Some typical values of the bandgap are 2.95 eV for Pb3Nb4O13, 1.5 eV for CuLaPbS3, 0 eV for AuPb2, 0.31 eV for PbTe, 0 eV for PbSb and 1.48 eV for Pb3Se2Br2.